Pb3O4 (298 K) by measurement -> formation enthalpy -719 kJ/mol